Measured properties

- Mg3BN3 (tetragonal, high-pressure phase, calculated from lattice parameters): density (measured) 2.8 g/cm³
- PbS (Fm-3m, galena, specific gravity of mineral): density (measured) 7.54 g/cm³
- NaNH2 (298 K): density (measured) 1.39 g/cm³
- Bi2MoO6 (γ, koechlinite): density (measured) 8.281 g/cm³
- Na (BCC): density (measured) 0.967 g/cm³
- KBH4: density (measured) 1.18 g/cm³
- Pb5(VO4)3Cl (P63/m, vanadinite, calculated from lattice constants): density (measured) 6.929 g/cm³
- NbC0.99 (Fm-3m, B1): density (measured) 7.79 g/cm³
- C (Fd-3m, diamond, CVD): density (measured) 3.52 g/cm³
- U (Cmcm, A20): density (measured) 19.1 g/cm³
- Ir (fcc, 293 K): density (measured) 22.42 g/cm³
- Mn (β, 293 K): density (measured) 7.26 g/cm³
- Fe2Al2(UO2)2(PO4)4(SO4)(OH)2(H2O)18 (coconinoite): density (measured) 2.85 g/cm³
- Cu11.25Sn0.75Sb4S13 (cubic, calculated from X-ray cell): density (measured) 5.0558 g/cm³
- Pd (Fm-3m, fcc, 293 K): density (measured) 12.03 g/cm³
- Bi2O3 (P21/c, α (bismite), X-ray density, 298 K): density (measured) 9.371 g/cm³
- NaNO3 (soda niter): density (measured) 2.2606 g/cm³
- CaAl2Si4O12(H2O)4 (Cm, laumontite): density (measured) 2.3 g/cm³
- U2AlCu9 (P63/mmc, MgZn2 type): density (measured) 9.05 g/cm³
- MgSO4(H2O)5 (P-1, pentahydrite): density (measured) 1.93 g/cm³
- CdAl2Te4 (I-4, defect chalcopyrite, structure assignment uncertain): density (measured) 5.1 g/cm³
- BaZn0.5W0.5O3 (perovskite, from unit-cell volume): density (measured) 7.699 g/cm³
- TaBe12 (ceramic, 298 K): density (measured) 4.2 g/cm³
- Y2Si2O7 (Ce-doped): density (measured) 4.04 g/cm³
- Sb2S3 (Pnma, stibnite, Pnma, X-ray density): density (measured) 4.639 g/cm³
- Fe2SiO4 (Pnma, olivine, contains 3% MnO): density (measured) 4.318 g/cm³
- Sb (printed as specific gravity): density (measured) 6.69 g/cm³
- Np (α, 293 K): density (measured) 20.25 g/cm³
- MgSiO3 (enstatite, specific gravity): density (measured) 3.21 g/cm³
- (K2CO3)2(H2O)3 (monoclinic): density (measured) 2.13 g/cm³
- PbAgAsS3 (P21/c, marrite, calculated from X-ray cell): density (measured) 5.822 g/cm³
- LaP (cubic): density (measured) 5.18 g/cm³